Values from experiment

- Hg2Cl2 (298 K): standard entropy (lab-measured) 196 J/(mol K)
- Na2SiO3 (298 K): standard entropy (lab-measured) 114 J/(mol K)
- Pt (fcc, 298 K): standard entropy (lab-measured) 42 J/(mol K)
- TiF4 (amorphous, 298 K): standard entropy (lab-measured) 134 J/(mol K)
- Be (298.15 K): standard entropy (lab-measured) 9.6 J/(mol K)
- Pb (fcc, 298 K): standard entropy (lab-measured) 65 J/(mol K)
- Fe3O4 (magnetite, 298 K): standard entropy (lab-measured) 147 J/(mol K)
- Al(OH)3 (gibbsite, 298 K): standard entropy (lab-measured) 68 J/(mol K)
- Co2C (Pbcn, 298 K): standard entropy (lab-measured) 74 J/(mol K)
- Al2S3 (hexagonal, 298 K): standard entropy (lab-measured) 123 J/(mol K)
- Ag (298.15 K): standard entropy (lab-measured) 43 J/(mol K)
- Cu2Sn4S9 (298 K): standard entropy (lab-measured) 560 J/(mol K)